Reported measurements

composition, source, activation energy of diffusion [kJ/mol]
"Ti (polycrystal, β, for Be, 1188 to 1573 K)", lab-measured, 168.3
"Cr0.378Ni0.622 (polycrystal, for Ni, 1223 to 1633 K)", lab-measured, 205.2
"Zr (α, chemical diffusion, 40-200 ppm H, for H, 548 to 973 K)", lab-measured, 44.8
"Ta (combined data, 0-1.13 at.% O, for O, 298 to 1673 K)", lab-measured, 110.43
"Mn0.097Ti0.903 (polycrystal, for Ti, 1133 to 1723 K)", lab-measured, 171.2
"SiO2 (amorphous, for He)", lab-measured, 25.3
"Fe0.562Ni0.438 (for Fe, 1173 to 1473 K)", lab-measured, 255.4
"SiO2 (amorphous, molecular oxygen diffusion, for O2)", lab-measured, 113